Values from experiment

Experiment gives Cu2S (orthorhombic, 298 K) a density of 5.6 g/cm³. Experiments find that Ca(AsO3OH)(H2O) (haidingerite, given as specific gravity) has a density of 2.95 g/cm³. Experiment gives InPrS3 (Pbam, orthorhombic, directly measured density) a density of 4.96 g/cm³. Experiment gives Ga (293 K) a density of 5.927 g/cm³. Experiments find that La4InSbSe9 (tetragonal, X-ray density) has a density of 5.971 g/cm³. Experiments find that SiO2 (quartz, mean specific gravity of gem material) has a density of 2.65 g/cm³. Experiments find that MgAl2(PO4)2(OH)2(H2O)8 (gordonite) has a density of 2.23 g/cm³. Experiment gives NaAl3(PO4)2(OH)4 (brazilianite, specific gravity) a density of 2.98 g/cm³. Experiments find that AlO(OH) (Cmcm, boehmite) has a density of 3 g/cm³. Experiment gives Bi2Sr2CaCu2O8 (2212) a density of 6.4 g/cm³. Experiments find that NaBSi2O6(H2O) (searlesite) has a density of 2.46 g/cm³. Experiment gives LiGd(MoO4)2(H2O)2 (powder, 298 K) a density of 3.97 g/cm³. Experiments find that Ti (hexagonal, 623 K) has a density of 4.47 g/cm³. Experiments find that AgAsS2 (trechmannite) has a density of 4.7 g/cm³. Experiments find that (NH4)2SO4 (specific gravity relative to water) has a density of 1.76 g/cm³. Experiment gives Fe2O3 (R-3c, hematite, calculated from unit cell) a density of 5.256 g/cm³. Experiment gives Pu (γ (face-centred orthorhombic), phase stable at 200-310 C) a density of 17.1 g/cm³. Experiments find that Sn (initial density of shock-wave samples) has a density of 7.299 g/cm³. Experiment gives TiH2 (tetragonal) a density of 3.9 g/cm³. Experiment gives CdNd2S4 (I-43d, Th3P4 type) a density of 5.4 g/cm³. Experiments find that Mo (bcc, 293 K) has a density of 10.3 g/cm³. Experiment gives Bi2O3 (β, tetragonal) a density of 9.14 g/cm³. Experiment gives Ni(OH)2 a density of 3.94 g/cm³. Experiment gives Ge0.2Se0.8 (amorphous) a density of 4.358 g/cm³. Experiments find that Pu (approximate average value, 277 K) has a density of 19.7 g/cm³. Experiment gives Pt0.9493Ir0.0507 (composition converted from weight percent) a density of 21.49 g/cm³. Experiments find that NiO (bunsenite) has a density of 6.72 g/cm³. Experiment gives Ga2Te3 (F-43m, α, zincblende type) a density of 5.57 g/cm³. Experiments find that Cu3(CO3)2(OH)2 (P21/c, azurite, specific gravity of mineral) has a density of 3.77 g/cm³. Experiment gives N2 (solid, solid nitrogen, rounded value, 25 K) a density of 1 g/cm³. Experiment gives MnSiO3 (I41/a, tetragonal garnet) a density of 4.32 g/cm³. Experiment gives Ca(MnO4)2(H2O)4 (288 to 298 K) a density of 2.4 g/cm³.